Experiment gives AlP a refractive index of 3.
Experiment gives Na2Ni(SO4)2(H2O)4 (at 589 nm, middle principal value) a refractive index of 1.518.
Experiment gives NaCa3(UO2)(CO3)3(SO4)F(H2O)10 (Cmmm, at 589 nm, schröckingerite, natural, Utah, least principal value) a refractive index of 1.49.
Experiment gives Na0.8Ca0.2Al1.2Si2.8O8 (at 589 nm, plagioclase (oligoclase), middle principal value) a refractive index of 1.542.
Experiments find that HKMg2B12O21(H2O)9 (at 589 nm, kaliborite, middle principal value) has a refractive index of 1.526.
Experiments find that MgSiO3 (at 589 nm, orthopyroxene (enstatite), greatest principal value) has a refractive index of 1.658.
Experiment gives CaTiSiO5 (at 589 nm, sphene (titanite), least principal value) a refractive index of 1.9.
Experiment gives NaF (mean index, visible light) a refractive index of 1.32.
Experiment gives NaCaB5O6(OH)6(H2O)5 (at 589.3 nm, ulexite, middle principal value) a refractive index of 1.505.
Experiment gives Fe9(PO4)4(OH)12 (at 589 nm, laubmannite, middle principal value) a refractive index of 1.847.
Experiments find that NaCl (film, mean over transparent range 0.17-35 um) has a refractive index of 1.5.
Experiments find that AsS (at 589 nm, realgar) has a refractive index of 2.6.
Experiment gives Hg2SiO4 (at 589 nm, greatest principal value) a refractive index of 1.95.
Experiments find that Tl2Mg(SeO4)2(H2O)6 (at 589 nm, least principal value) has a refractive index of 1.625.
Experiment gives GaN (P63mc, at 1240 nm, wurtzite, at 1 eV) a refractive index of 2.33.
Experiments find that Ce(CO3)F (P-62c, at 589 nm, bastnäsite, along c) has a refractive index of 1.823.